Task: give the experimental result for W (bcc, 298 K).
Answer: unit cell a = 3.16 Å

Q: What unit cell has been measured for CaRbP3O9 (monoclinic, P21/n setting)?
A: a = 7.545 Å, b = 12.51 Å, c = 9.745 Å.

Q: What unit cell has been measured for Ca5(PO4)3OH (hexagonal)?
A: a = 9.417 Å.

Task: give the experimental result for MoC0.64 (η, hexagonal).
Answer: unit cell a = 3.01 Å, c = 14.62 Å

Task: give the experimental result for KInS2 (R-3m, α-NaFeO2 type, 298 K).
Answer: unit cell a = 3.875 Å, c = 21.794 Å

Task: give the experimental result for CdS (P63mc, wurtzite).
Answer: unit cell a = 4.15 Å, c = 6.737 Å

Q: What unit cell has been measured for GdFeB4 (YCrB4 type, 298 K)?
A: b = 11.456 Å.

Task: give the experimental result for Hg2Cl2 (powder, 367 K).
Answer: unit cell a = 4.487 Å, c = 10.939 Å